Values from experiment

- FeS2 (pyrite, for S-S): bond length (lab-measured) 2.18 Å
- EuI2 (SrI2 type, mean over 7 neighbours, for Eu-I): bond length (lab-measured) 3.34 Å
- RuSb2 (loellingite, four of the six metal-anion bonds, for Ru-Sb, 298 K): bond length (lab-measured) 2.656 Å
- KNbO3 (Pm-3m, perovskite, for K-O): bond length (lab-measured) 2.83 Å
- LiBO2 (II (zinc-blende superstructure), for Li-O): bond length (lab-measured) 1.96 Å
- NH4NO3 (Pnma, III, for N-O): bond length (lab-measured) 1.28 Å
- Mg2Si (Fm-3m, anti-fluorite, for Mg-Si): bond length (lab-measured) 2.74 Å
- Ba1.14Mo8O16 (Mo2-Mo2', regular cluster, for Mo-Mo): bond length (lab-measured) 2.578 Å
- ICl (β, shorter of two inequivalent intramolecular bonds, for I-Cl): bond length (lab-measured) 2.351 Å
- SbCl5(POCl3) (molecular adduct crystal, for Sb-Cl): bond length (lab-measured) 2.33 Å
- ThPt4Ge12 (Im-3, filled skutterudite, shorter edge of Ge4 ring, for Ge-Ge): bond length (lab-measured) 2.482 Å
- Mg2SiO4 (Pnma, forsterite, Si-O(1) bond, uncorrected for thermal motion, for Si-O, 1873 K): bond length (lab-measured) 1.623 Å
- NH4H2PO4 (disordered half-hydrogen model, for O-H): bond length (lab-measured) 1.07 Å
- Yb (Fm-3m, fcc, for Yb-Yb): bond length (lab-measured) 3.86 Å
- FeO (mean M-X distance, for Fe-O): bond length (lab-measured) 2.1615 Å
- Si (Fd-3m, diamond, for Si-Si): bond length (lab-measured) 2.36 Å
- NaAlSi2O6 (jadeite (clinopyroxene), mean of 8 bonds, M2 site, for Na-O): bond length (lab-measured) 2.469 Å
- BaCu2Si2O7 (Pnma, shortest of several, for Cu-O): bond length (lab-measured) 1.926 Å
- Ca2B6O11(H2O)5 (colemanite, phase II, hydroxyl O(6)-H(63), unprimed, for O-H, 253 K): bond length (lab-measured) 1.01 Å
- Nd(PO3)3 (C2221, average, 8-coordinate Nd, for Nd-O): bond length (lab-measured) 2.43 Å
- Mg(PO2Cl2)2(POCl3)2 (in PO2Cl2 group, one of two inequivalent bonds, for P-O): bond length (lab-measured) 1.434 Å
- Ca1.54Mn1.46Fe(PO4)3 (mean of P1 tetrahedron, for P-O): bond length (lab-measured) 1.534 Å
- BiOBr (P4/nmm, PbFCl type, for Bi-O): bond length (lab-measured) 2.32 Å
- Zn2(OH)AsO4 (adamite, mean As-O in AsO4, for As-O): bond length (lab-measured) 1.68 Å